Researchers measured Fe (zero-pressure value) and found that its Grüneisen parameter is 1.69.
Researchers measured N2 (P63/mmc, β, 50 K) and found that its Grüneisen parameter is 1.84.